Reported measurements

formula	refractive index (lab-measured)
MnZn2(OH)2SiO4 (P21/c, at 589 nm, hodgkinsonite, middle principal value)	1.741
NH4Cl (at 686 nm, solid)	1.6326
Cs4CaV10O28(H2O)12 (at 589 nm, least principal value)	1.78
BaSiO3 (at 486.1 nm, orthorhombic, middle principal value)	1.684
K2S2O6 (at 578 nm, in the basal plane, 298 K)	1.455
BiVO4 (Pbcn, at 671 nm, pucherite, least principal value)	2.41
CaBa(CO3)2 (at 589 nm, barytocalcite, natural, minor Sr, greatest principal value)	1.682
HfO2 (film, at 488 nm)	1.97
CaTiSiO5 (at 589 nm, titanite, greatest principal value)	2.0536
FeO(OH) (at 589 nm, goethite, middle principal value)	2.4
Bi6Te2Mo2O21 (at 589 nm, chiluite, in the basal plane)	2.4
Co(NO3)2(H2O)6 (at 589 nm, middle principal value)	1.44
SiO1.94N0.06 (amorphous, film, PECVD at 380 C, may contain hydrogen)	1.5
NaCl	1.552
Cs6Th(SO4)5(H2O)3 (least principal value)	1.519
Na6Mg2SO4(CO3)4 (at 589 nm, tychite)	1.51
Al (at 436 nm)	0.58
Y3Al5O12 (Ia-3d, at 1060 nm, doped with about 1 at.% Nd, 300 K)	1.8163
Al2SiO4F2 (at 589 nm, topaz, greatest principal value)	1.6211
CaCO3 (R-3c, at 550 nm, calcite, in the basal plane)	1.66
Al2SiO5 (Pnnm, at 589 nm, andalusite, extrapolated to pure composition, greatest principal value)	1.6434
SiO2 (amorphous, approximate, optical range)	1.45
Y2O3 (film, at 550 nm, substrate 250 C)	1.87
LiFeO2 (at 671 nm, cubic)	2.4
ThB2O5 (C2/m, at 589.3 nm, monoclinic, middle principal value, 298 K)	1.75
C (at 250 nm, diamond)	2.62
SiO2 (amorphous, film, at 9302 nm, chemically deposited layer)	2.15
Hg2Cl2 (at 671 nm, calomel, in the basal plane)	1.9556
AgBr (mean over 0.5-30 um)	2.2
Ag3SbS3 (at 671 nm, pyrargyrite, Li light, along c)	2.881
LuAlO3 (at 632.8 nm, perovskite, Pbnm, 1% Nd-doped, along c)	1.88
MgSO4(H2O)3 (at 589 nm, middle principal value)	1.497